Measured properties

composition	activation energy of diffusion (measured) [kJ/mol]
Fe (for S, 1223 to 1523 K)	221.9